Q: What Young's modulus has been measured for Mo (1273 K)?
A: 270 GPa.

Task: give the experimental result for Ba0.92Ca0.08TiO3 (ceramic, poled ceramic, 298 K).
Answer: Young's modulus 116 GPa

Task: give the experimental result for Sm0.75Y0.25S (Fm-3m, NaCl type, along [100]).
Answer: Young's modulus 59 GPa

Task: give the experimental result for ZnO (film).
Answer: Young's modulus 99 GPa

Q: What Young's modulus has been measured for Al2O3 (ceramic, 99.6% pure)?
A: 360 GPa.

Task: give the experimental result for B4C (whisker, along whisker axis).
Answer: Young's modulus 483 GPa

Q: What Young's modulus has been measured for Sm2O3 (293 K)?
A: 183 GPa.

Task: give the experimental result for BeO (298 K).
Answer: Young's modulus 386 GPa